{"formula": "Se (trigonal)", "source": "lab-measured", "temperature slope of the gap [meV/K]": -0.27}
{"formula": "SiC (hexagonal (listed as wurtzite))", "source": "lab-measured", "temperature slope of the gap [meV/K]": -0.33}
{"formula": "GaSb (polycrystal, optical, 100 to 800 K)", "source": "lab-measured", "temperature slope of the gap [meV/K]": -0.42}
{"formula": "PbTe (direct gap)", "source": "lab-measured", "temperature slope of the gap [meV/K]": 0.45}
{"formula": "Si (298 K)", "source": "lab-measured", "temperature slope of the gap [meV/K]": -0.255}
{"formula": "Hg0.724Cd0.276Te (optical absorption, 4.2 to 300 K)", "source": "lab-measured", "temperature slope of the gap [meV/K]": 0.234}
{"formula": "As2Se3 (P21/c)", "source": "lab-measured", "temperature slope of the gap [meV/K]": -0.8}
{"formula": "Ge (300 K)", "source": "lab-measured", "temperature slope of the gap [meV/K]": -0.39}
{"formula": "CdS (P63mc, wurtzite, at Gamma)", "source": "lab-measured", "temperature slope of the gap [meV/K]": -0.5}
{"formula": "Sb2Se3 (orthorhombic)", "source": "lab-measured", "temperature slope of the gap [meV/K]": -0.7}
{"formula": "Si (linear temperature coefficient)", "source": "lab-measured", "temperature slope of the gap [meV/K]": -0.28}
{"formula": "AlSb (optical absorption edge, 80 to 300 K)", "source": "lab-measured", "temperature slope of the gap [meV/K]": -0.35}